Q: What electron mass has been measured for GaAs (density-of-states, Gamma minimum)?
A: 0.067 m_e.

Task: give the experimental result for GaAs (conductivity and density-of-states, 300 K).
Answer: electron mass 0.067 m_e